Values from experiment

By experiment, one obtains for Sr2FeMoO6 (polycrystal, tetragonal double perovskite, second component, partly disordered, annealed 1100 C, for Fe, 10 K) a hyperfine field of 498 kOe.